{"formula": "Al2O3 (ceramic, 99.5% pure, density 3.86 g/cm3, 298 to 473 K)", "source": "measured", "linear thermal expansion coefficient [10⁻⁶/K]": 6.9}
{"formula": "NaF (100 to 600 K)", "source": "measured", "linear thermal expansion coefficient [10⁻⁶/K]": 33.2}
{"formula": "Al2TiO5 (ceramic, microcracked, sintered 2 h at 1550 C, 298 to 1373 K)", "source": "measured", "linear thermal expansion coefficient [10⁻⁶/K]": 0.78}
{"formula": "I2 (273 to 373 K)", "source": "measured", "linear thermal expansion coefficient [10⁻⁶/K]": 83}
{"formula": "U (along c, 900 K)", "source": "measured", "linear thermal expansion coefficient [10⁻⁶/K]": 47.2}
{"formula": "Pb (Fm-3m, fcc, 293 K)", "source": "measured", "linear thermal expansion coefficient [10⁻⁶/K]": 27.56}
{"formula": "Pb (550 K)", "source": "measured", "linear thermal expansion coefficient [10⁻⁶/K]": 33.3}
{"formula": "Fe2SiO4 (olivine, mean over high-temperature range, along a)", "source": "measured", "linear thermal expansion coefficient [10⁻⁶/K]": 9.9}
{"formula": "La2O3 (298 to 1273 K)", "source": "measured", "linear thermal expansion coefficient [10⁻⁶/K]": 12}
{"formula": "(La0.2Y0.2Sm0.2Eu0.2Gd0.2)2Zr2O7 (ceramic)", "source": "measured", "linear thermal expansion coefficient [10⁻⁶/K]": 11}
{"formula": "NaCrSi2O6 (ureyite, along b, 297 to 873 K)", "source": "measured", "linear thermal expansion coefficient [10⁻⁶/K]": 9.5}
{"formula": "Al0.8Ga0.2PO4 (F-43m, powder, high-cristobalite, above the low-high cristobalite transition)", "source": "measured", "linear thermal expansion coefficient [10⁻⁶/K]": 4.11}
{"formula": "U (α, along b, 800 K)", "source": "measured", "linear thermal expansion coefficient [10⁻⁶/K]": -17}
{"formula": "ZrScW2PO12 (Pbcn, powder, orthorhombic, average over axes)", "source": "measured", "linear thermal expansion coefficient [10⁻⁶/K]": -1.75}
{"formula": "NbC0.76 (cubic, 298 to 1273 K)", "source": "measured", "linear thermal expansion coefficient [10⁻⁶/K]": 6.95}
{"formula": "S (orthorhombic, along a, 298 K)", "source": "measured", "linear thermal expansion coefficient [10⁻⁶/K]": 71.38}
{"formula": "Y (polycrystal, 298 to 1173 K)", "source": "measured", "linear thermal expansion coefficient [10⁻⁶/K]": 9.9}
{"formula": "Po (298 K)", "source": "measured", "linear thermal expansion coefficient [10⁻⁶/K]": 23.5}
{"formula": "Pt (273 to 873 K)", "source": "measured", "linear thermal expansion coefficient [10⁻⁶/K]": 9.67}
{"formula": "ZrBe13 (mean, 80-600 F, 300 to 589 K)", "source": "measured", "linear thermal expansion coefficient [10⁻⁶/K]": 11.7}
{"formula": "Si (approximate value)", "source": "measured", "linear thermal expansion coefficient [10⁻⁶/K]": 2.5}
{"formula": "Re (average over crystal axes, 100 K)", "source": "measured", "linear thermal expansion coefficient [10⁻⁶/K]": 4.1}
{"formula": "SiO2 (low quartz, in the basal plane)", "source": "measured", "linear thermal expansion coefficient [10⁻⁶/K]": 14}
{"formula": "TaB2 (hexagonal)", "source": "measured", "linear thermal expansion coefficient [10⁻⁶/K]": 8.2}
{"formula": "Rb", "source": "measured", "linear thermal expansion coefficient [10⁻⁶/K]": 86.2}
{"formula": "SiO2 (α tridymite, 298 to 390 K)", "source": "measured", "linear thermal expansion coefficient [10⁻⁶/K]": 18.5}
{"formula": "Ga0.47In0.53As (F-43m, zincblende, 300 K)", "source": "measured", "linear thermal expansion coefficient [10⁻⁶/K]": 5.66}
{"formula": "ZrW2O8 (β (cubic), above 423 K)", "source": "measured", "linear thermal expansion coefficient [10⁻⁶/K]": -4.9}
{"formula": "Nd (dhcp)", "source": "measured", "linear thermal expansion coefficient [10⁻⁶/K]": 9.6}
{"formula": "ZrB2 (hexagonal, along c, 298 to 1273 K)", "source": "measured", "linear thermal expansion coefficient [10⁻⁶/K]": 5.9}
{"formula": "Zn (hcp, 273 to 373 K)", "source": "measured", "linear thermal expansion coefficient [10⁻⁶/K]": 26.3}
{"formula": "Ni72Al24Cr4 (1273 to 1473 K)", "source": "measured", "linear thermal expansion coefficient [10⁻⁶/K]": 24.1}